[measured] SiO2 (amorphous, film, B2O3 vapour source, Ar, surface concentration 1.5E19-3E20 cm-3, for B, 1323 to 1523 K): activation energy of diffusion = 4.1 eV
[measured] Si (indium-rich implanted layers, for In): activation energy of diffusion = 3.6 eV
[measured] Si (negative-vacancy component, scales with n/ni, for P): activation energy of diffusion = 4 eV
[measured] Si (for Fe): activation energy of diffusion = 0.67 eV
[measured] MgO (Fm-3m, rocksalt, for O): activation energy of diffusion = 3.5 eV
[measured] ZrNaH(PO4)2(H2O) (powder, self-diffusion, for Na): activation energy of diffusion = 0.22 eV
[measured] Si (interstitial diffusion, for He): activation energy of diffusion = 1.3 eV
[measured] Cu (Fm-3m, fcc, for Cu): activation energy of diffusion = 2.1 eV
[measured] InSb (concentration dependence not taken into account, for Cd): activation energy of diffusion = 1.8 eV
[measured] Si (intrinsic, neutral vacancy term, dominant at low concentration, for P): activation energy of diffusion = 3.7 eV
[measured] InP (F-43m, zincblende, for P, 1176 to 1283 K): activation energy of diffusion = 5.7 eV
[measured] Cu (for Cu): activation energy of diffusion = 2.1 eV
[measured] UO2 (stoichiometric, tracer diffusion, for O): activation energy of diffusion = 2.6 eV
[measured] Mo (polycrystal, for Re, 1973 to 2373 K): activation energy of diffusion = 4.1 eV
[measured] GaAs (high concentration, SiO2 cap, for Si): activation energy of diffusion = 2.5 eV
[measured] Si (mean of several published measurements, for Ge): activation energy of diffusion = 5.1 eV
[measured] AgBr (for Ag, 413 to 523 K): activation energy of diffusion = 0.79 eV
[measured] GaAs (for S, 1023 to 1273 K): activation energy of diffusion = 1.6 eV
[measured] GaAs (for Au): activation energy of diffusion = 2.6 eV
[measured] Si (transient-enhanced diffusion during rapid thermal annealing of implants, not equilibrium, for As): activation energy of diffusion = 1.8 eV
[measured] Nb (bcc, mean of literature values, for O): activation energy of diffusion = 1.2 eV
[measured] Zn (P63/mmc, hcp, for Zn, along c, 513 to 683 K): activation energy of diffusion = 0.94 eV
[measured] ZnO (deuterium, trap-limited diffusion model, hydrothermal ZnO, for H, 573 to 673 K): activation energy of diffusion = 0.85 eV
[measured] YBa2Cu3O7 (orthorhombic, approximate value, oxygen-deficient O7-delta, for O): activation energy of diffusion = 1.3 eV
[measured] Pb (for Pb): activation energy of diffusion = 1.2 eV
[measured] Fe2SiO4 (olivine, M1 site, high-temperature region, for Mg, 1398 to 1473 K): activation energy of diffusion = 2.5 eV
[measured] Si (for Se, 1323 to 1523 K): activation energy of diffusion = 2.6 eV
[measured] SiO2 (amorphous, for S): activation energy of diffusion = 2.6 eV
[measured] BeO (polycrystal, representative bulk value, not impurity controlled, for Be): activation energy of diffusion = 4 eV
[measured] LuH0.12 (H migration during short-range ordering after quench, for H, 135 to 170 K): activation energy of diffusion = 0.43 eV
[measured] W (for Nb, 1578 to 2640 K): activation energy of diffusion = 6 eV
[measured] Ti (beta, iodide Ti, for Fe, 1198 to 1473 K): activation energy of diffusion = 1.4 eV